InP | measured | melting point 1330 K
Ir (Fm-3m, fcc) | measured | melting point 2719 K
CoSbTe (incongruent, peritectic temperature, approximate) | measured | melting point 1200 K
NaHg (incongruent) | measured | melting point 483.2 K
YCu (Pm-3m, B2) | measured | melting point 1220 K
O2 (Pm-3n, γ) | measured | melting point 54 K
InP (F-43m, zinc blende) | measured | melting point 1340 K
Ag (freezing point) | measured | melting point 1234.9 K
N2 (solid, triple point) | measured | melting point 63.18 K
SiF4 (under 1320 mm Hg) | measured | melting point 182.9 K
MoF5 (monoclinic) | measured | melting point 340.15 K
Gd2O3 | measured | melting point 2605 K